Bandgap
- zirconium diselenide: 1.2 eV
- zirconium dialuminide (ZrAl2): 0 eV
- Li2ZrTeO6: 4.06 eV
- RhZr: 0 eV